Values from experiment

composition	unit cell (measured)
TiOF2 (Pm-3m, cubic)	a = 3.8 Å
SiO2 (α-cristobalite, tetragonal)	a = 4.96 Å, c = 6.92 Å
ZnIn2S4 (cubic)	a = 10.62 Å
Ca4P6O19 (trömelite, triclinic)	a = 9.4 Å, b = 13.39 Å, c = 7.07 Å